In the laboratory, Ge (for Li) shows an activation energy of diffusion of 45 kJ/mol.
According to lab measurements, ZrSiO4 (amorphous, 4He, natural zircon amorphised by radiation, 8.0e18 alpha/g, for He) has an activation energy of diffusion of 71 kJ/mol.
In the laboratory, Fe (Fm-3m, γ, A1, for Fe) shows an activation energy of diffusion of 269 kJ/mol.
According to lab measurements, Zr (β, for Fe, 1172 to 1886 K) has an activation energy of diffusion of 104 kJ/mol.